Experiments find that TiAl (P4/mmm, gamma, L1_0, for In, in the basal plane) has an activation energy of diffusion of 248 kJ/mol. Experiments find that Zr0.9865Fe0.0135 (polycrystal, for Zr, 1218 to 1518 K) has an activation energy of diffusion of 150.9 kJ/mol. Experiment gives Al2O3 (for Na, 1496 to 2023 K) an activation energy of diffusion of 209.3 kJ/mol. Experiments find that U (gamma, for H, 1073 to 1243 K) has an activation energy of diffusion of 47.7 kJ/mol. Experiments find that Fe3Al (A2/B2, approximate composition, for Co) has an activation energy of diffusion of 290 kJ/mol. Experiment gives Fe (γ, for H) an activation energy of diffusion of 42 kJ/mol. Experiments find that NaCl (for K, 670 to 930 K) has an activation energy of diffusion of 48.3 kJ/mol. Experiments find that Mg (hexagonal, for Mg, along c) has an activation energy of diffusion of 139 kJ/mol.